| formula | static permittivity, measured |
|---|---|
| SiO2 (amorphous, at 1 MHz, same from 100 Hz to 10 GHz; printed only as quartz, value is that of fused quartz, 298 K) | 3.8 |
| Si3N4 (at 1 GHz) | 7.5 |
| Sb2Se3 (Sb2S3 type, sum of infrared mode contributions, along c, 300 K) | 133 |
| PbZr0.3Ti0.7O3 (film, tetragonal perovskite, at 33 Hz, sol-gel film on Pt/Ti/Si) | 380 |
| YScO3 (amorphous, film) | 17 |
| Sr0.5Ba0.5Nb2O6 (at 1 MHz, 300 K) | 380 |
| KH2PO4 (at 10 MHz, along a, 298 K) | 44 |
| SiO2 (amorphous, film, capacitor film, approximate) | 4 |
| SrTiO3 (bulk, at 10 GHz, approximate, 77 K) | 2200 |
| Ca0.7Nd0.3Ti0.7Ga0.15Al0.15O3 (ceramic, microwave frequency) | 45 |
| ZnTiO3 (ceramic, at microwave frequency) | 21 |
| KBr (bulk) | 4.8 |
| SiO2 (amorphous, fused silica, at 1 MHz, 298 K) | 3.5 |
| Sr2SmTaO6 (complex perovskite, at microwave frequency) | 28 |
| RbHSO4 (tensor component 22, at 100 kHz, along b, 298 K) | 8 |
| Li3(Mg0.98Co0.02)2NbO6 (ceramic, microwave frequency, sintered at 1300 C) | 15 |
| PbCO3 (cerussite, field along vibration direction of least refractive index, least principal value) | 19 |
| RbCl (Fm-3m, NaCl structure, 300 K) | 4.9 |
| CdSe | 9.2 |
| Ba4Sm3.7333Nd5.6Ti18O54 (ceramic, microwave frequency) | 83 |
| SrTiO3 (film) | 120 |
| BaTiO3 (tetragonal, constant stress, engineered neutral domains, domain size 22 um, along [111], 298 K) | 2010 |
| Bi2ZnB2O7 (eps11 component, constant stress, along a, 298 K) | 37 |
| NdYBaZn0.45Cu0.55O5 (at microwave frequency) | 17 |